Experimental results

As measured, CdSnAs2 is found to have a microindentation hardness of 395 kgf/mm².
As measured, AgGaSe2 is found to have a microindentation hardness of 450 kgf/mm².
As measured, TiB2 (50 g load) is found to have a microindentation hardness of 3400 kgf/mm².
YSi2 was studied experimentally, and its microindentation hardness equals 804 kgf/mm².
As measured, Cr3C2 (orthorhombic) is found to have a microindentation hardness of 1350 kgf/mm².
As measured, HfC0.91 (load 50 g) is found to have a microindentation hardness of 2590 kgf/mm².
NbC0.45 (hexagonal, load 50 g) was studied experimentally, and its microindentation hardness equals 1960 kgf/mm².
As measured, TaC0.45 (β (hexagonal Ta2C)) is found to have a microindentation hardness of 890 kgf/mm².